Experiments find that Eu0.8Sr0.2S0.5Se0.5 has a Curie temperature of 5.46 K.
Experiments find that NdFe4P12 (Im-3, filled skutterudite, approximate) has a Curie temperature of 2 K.
Experiment gives GdMn6Sn6 a Curie temperature of 435 K.
Experiments find that Rh2FeSn (tetragonally distorted Heusler) has a Curie temperature of 573 K.
Experiment gives Ni a Curie temperature of 633 K.
Experiment gives Cu1.65Fe1.35O3.35F0.65 (Fd-3m, spinel) a Curie temperature of 603 K.
Experiment gives Cu0.5Fe2.5O4 a Curie temperature of 623 K.
Experiment gives Eu0.9735Gd0.0265O (film) a Curie temperature of 120 K.
Experiment gives Au0.8Fe0.2 (approximate) a Curie temperature of 210 K.
Experiment gives La0.5Ba0.5CoO3 (disordered perovskite, approximate) a Curie temperature of 190 K.
Experiment gives URhGe (polycrystal) a Curie temperature of 10 K.
Experiments find that Co67.0Gd10.5Mo14.5Ar8.0 (amorphous, film) has a Curie temperature of 430 K.